Laboratory data

Experiments find that GdAg0.5In0.5 (dilute 119Sn impurity in host, for Sn, 5 K) has a hyperfine field of 32 T.
Experiments find that Fe2O3 (maghemite (γ), site with isomer shift 0.41 mm/s, for Fe, 300 K) has a hyperfine field of 50 T.
Experiments find that Y2Co17C0.07 (Y site with one carbon nearest neighbour, for Y, 4.2 K) has a hyperfine field of 7.5 T.
Experiment gives Fe (dilute impurity in iron host, for Mn) a hyperfine field of 23 T.
Experiments find that Y3Fe5O12 (Ia-3d, powder, garnet, octahedral 16(a) site, for Fe, 298 K) has a hyperfine field of 50 T.
Experiments find that La0.8Ca0.2FeO2.9 (octahedral site, for Fe, 295 K) has a hyperfine field of 52 T.
Experiment gives Fe16N2 (film, Fe-I site (furthest from N), for Fe) a hyperfine field of 42 T.
Experiments find that Ba2Mg2Fe12O22 (Y-type hexaferrite, single sextet, average over sites, for Fe, 298 K) has a hyperfine field of 42 T.
Experiment gives TmFe4B (6i site, 0 B neighbours, for Fe, 300 K) a hyperfine field of 23 T.
Experiment gives ErFe4B (2c site, for Fe, 77 K) a hyperfine field of 25 T.
Experiments find that CuFeO2 (polycrystal, delafossite, for Fe, 4.4 K) has a hyperfine field of 52 T.
Experiment gives Y3Fe5O12 (garnet, octahedral B site, for Fe, 0 K) a hyperfine field of 55 T.
Experiments find that FeOOH (lepidocrocite, literature value, compared with 4.2 K data, for Fe) has a hyperfine field of 46 T.
Experiments find that FeNi (average field, laboratory-ordered alloy, ordering incomplete, for Fe, 298 K) has a hyperfine field of 32 T.
Experiment gives Gd2Fe14B (8j1 site, for Fe, 85 K) a hyperfine field of 33 T.
Experiments find that SrRuO3 (approximate value, for Ru) has a hyperfine field of 35 T.